Researchers measured ZnTiO3 (ceramic, hexagonal, microwave, around 10 GHz) and found that its static permittivity is 19.